formula & method & standard entropy [cal/(mol K)] \\
\hline
Ni0.4872Se0.5128 (NiAs type, S minus S0, zero-point entropy excluded, 298.15 K) & experiment & 8.754 \\
U (III, 298 K) & experiment & 12.03 \\
MgSiO3 (enstatite, 298 K) & experiment & 16.2 \\
CaAl2Si4O12(H2O)4 (laumontite, 298 K) & experiment & 116 \\
TaN (hexagonal, 298 K) & experiment & 10.2 \\
SnO (298 K) & experiment & 13.56 \\
H4SiO4 (298 K) & experiment & 46 \\
GaAs (298 K) & experiment & 15.35 \\
GeO2 (hexagonal, 298 K) & experiment & 13.21 \\
Mn(IO3)2 (298 K) & experiment & 63 \\
MgTiO3 (geikielite, 298 K) & experiment & 17.82 \\
CaSO4 (soluble, α) & experiment & 25.9 \\
KF (NaCl type, 298 K) & experiment & 15.9 \\
MgCl2(H2O)1 (298 K) & experiment & 32.8 \\
Eu2(SO4)3(H2O)8 (298 K) & experiment & 160.6 \\
Ca3(PO4)2 (β (low-temperature form), 298 K) & experiment & 56.4 \\
CoSi (298 K) & experiment & 10.2 \\
Ca3V2O8 (298 K) & experiment & 65.7 \\
AgBr (bromyrite, 298.15 K) & experiment & 25.6 \\
Na2WO4 (298 K) & experiment & 38.6 \\
Ho2O3 (298 K) & experiment & 37.8 \\
B4C (nonstoichiometric phase, 298 K) & experiment & 6.47 \\
SiC (298 K) & experiment & 3.94 \\
Al2SiO5 (Pnma, sillimanite, 298 K) & experiment & 23 \\
PbO (red, 298 K) & experiment & 16.2 \\
Rb (body-centered cubic) & experiment & 18.22 \\
PuO1.61 (bcc cubic, corrected to 298 K; phase stable only above 620 K, 298 K) & experiment & 19.2 \\
ZrCl2 (298 K) & experiment & 26.3 \\
Ca2SiO4 (γ (calcium olivine), 298.15 K) & experiment & 28.8 \\
PbTe (Fm-3m, altaite, 298.15 K) & experiment & 26.26 \\
MnS2 (298 K) & experiment & 23.88 \\
Sn(OH)4 (298 K) & experiment & 29 \\